Laboratory data

| composition | unit cell, lab-measured |
|---|---|
| Ir3Si (U3Si type) | a = 5.22 Å, c = 7.95 Å |
| PbFe3(OH)6(PO4)(SO4) (R3m, corkite) | a = 7.28 Å, c = 16.821 Å |
| NiBi (P63/mmc, NiAs type) | a = 4.07 Å, c = 5.35 Å |
| CoSb3 (Im-3, skutterudite) | a = 9.037 Å |
| Li2ThN2 (P-3) | c = 5.536 Å |
| MnLa3AlS7 (P63) | a = 10.224 Å, c = 6.02 Å |
| Sc (P63/mmc, hcp, 293 K) | c = 5.27 Å |
| NaNb10O18 | a = 7.849 Å, b = 9.316 Å, c = 10.281 Å |